| compound | superconducting temperature [K], experimental |
|---|---|
| NbC0.977 (cubic) | 11.1 |
| NbN (cubic) | 16.1 |
| NaFeAs (undoped) | 9 |
| Ir0.5Os0.5Y (P63/mmc, C14) | 2.4 |
| TlBa2Ca4Cu5O13 (P4/mmm, highest Tc) | 117 |
| Na2Cs0.93C60 (Pa-3) | 9.6 |
| Nb21.5Ta18.1Ti15.9Zr14.4Hf16.6V13.5 | 5.09 |
| K0.4MoS2 (3R, onset) | 5.5 |
| HgBa2CaCu2O6 (tetragonal Hg-1212) | 128 |
| Ta (Im-3m, A2) | 4.47 |
| LaBa2Cu3O7 (RE-123, oxygen-deficient by unstated delta) | 98 |
| Bi2Sr2CaCu2O8.284 (ceramic, tetragonal, onset, sintered in air) | 76 |
| FeSe (tetragonal, onset, zero field, Fe-deficient Fe0.92Se crystal with Fe7Se8 intergrowth) | 11.9 |
| Bi (amorphous, approximate value) | 6 |
| Bi2Pt (hexagonal) | 0.155 |
| YBa2Cu3O7 (optimally doped, oxygen content 7-delta) | 93 |
| NbN (film, zero resistance, sputtered film on copper) | 16.1 |
| CeRu3Si2 | 1 |
| B4Rh3.4Ru0.6 (I41/acd, tI72 (B4LuRu4 type)) | 8.38 |
| MgB2 (maximum value) | 40 |
| Ba0.6K0.4BiO3 (cubic perovskite, approximate) | 30 |
| YBa2Cu3O7 (ceramic, approximate onset, oxygen content 7-delta not determined) | 90 |
| YBa2Cu3O7 (slightly oxygen deficient, O7-delta) | 90 |
| Y2Ba4Cu7O15 (2-4-7) | 87 |
| YbBa2Cu3O7 (orthorhombic Y123 type, oxygen content 7-x) | 87 |
| Nb (film, 100 nm sputtered film on MgO) | 8.7 |
| Tl2Ba2CaCu2O8 (I4/mmm, film, Tl-2212, c-axis oriented epitaxial film, typical value) | 105 |
| Pr2Ba4Cu7O15 (polycrystal, zero resistivity; oxygen-deficient (delta unspecified), annealed in argon at 923 K) | 3.8 |
| Bi2Sr2CaCu2O8 (ceramic, Bi2212, approximate, sintered without oxygen annealing, cation nonstoichiometric) | 80 |
| Nb (film, rf sputtered, 60 nm thick, resistivity ratio 1.94) | 7.8 |
| La1.85Sr0.15CuO4 (bulk) | 36.7 |
| CePt3Si (bulk superconducting phase; high-Tc phase at 0.75 K) | 0.45 |